Values from experiment

compound, source, heat capacity [J/(mol K)]
Hf (300 K), measured, 25
"Cu (oxygen-free electronic grade, 298 K)", measured, 24.5
AgI (298 K), measured, 56.8
Bi2S3 (298 K), measured, 122.06
"Al2O3(H2O)3 (α, 298 K)", measured, 186.3
Ca3N2 (298.15 K), measured, 110.88
Fe2SiO4 (298 K), measured, 132.9
Ta (bcc), measured, 27.7
CaCO3 (calcite), measured, 88
CdSO4, measured, 99.6
Sb (mean value from 0 C), measured, 25
"PbO (P4/nmm, litharge, 298.15 K)", measured, 45.8
"BeAl2O4 (chrysoberyl, 298.15 K)", measured, 105.4
"NiSb (P63/mmc, B8, 298 K)", measured, 49.7
"C (diamond, 298.15 K)", measured, 6.1
"U (Cmcm, α, 300 K)", measured, 27.8
K, measured, 28.2
Zr (273 to 373 K), measured, 24
MoO3 (298.15 K), measured, 74.88
"NiO (α, 298.15 K)", measured, 44.32
AlP (300 K), measured, 42.2
"CaF2 (fluorite, 295 K)", measured, 70.2
"ThC (Fm-3m, NaCl type)", measured, 45.1
Sm2O3 (298 K), measured, 114.1
"SbSI (polycrystal, 297.95 K)", measured, 85.5
"Mn (mean over 0-100 C, 273 to 373 K)", measured, 25.8
"Th (α, 298 K)", measured, 26.24
Re (293 to 373 K), measured, 25.5
CaC2 (298 K), measured, 62.72
TiO2 (298 K), measured, 55.1
MoO2Cl2 (298 K), measured, 104.4
"Ca3(BO3)2 (R-3c, 298 K)", measured, 187.9